According to lab measurements, KCl (273 K) has a thermal conductivity of 7.53 W/(m K). According to lab measurements, Sr8Ga16Ge30 (type I clathrate, lattice part, 10 K) has a thermal conductivity of 1.1 W/(m K). In the laboratory, W shows a thermal conductivity of 159.9 W/(m K). According to lab measurements, Mo (Im-3m, bcc, 1200 K) has a thermal conductivity of 108 W/(m K). In the laboratory, SiO2 (amorphous, fused quartz, 673 K) shows a thermal conductivity of 1.591 W/(m K). According to lab measurements, Bi (373 K) has a thermal conductivity of 6.8 W/(m K). In the laboratory, Bi2Te3 (lattice part, p-type) shows a thermal conductivity of 1.5 W/(m K). According to lab measurements, Ag8GeS6 has a thermal conductivity of 0.3 W/(m K).